Sb2S3 (stibnite) | measured | Vickers hardness 77 kgf/mm²
Mo (film, sputtered coating) | measured | Vickers hardness 500 kgf/mm²
AlN (ceramic) | measured | Vickers hardness 1000 kgf/mm²
W | measured | Vickers hardness 300 kgf/mm²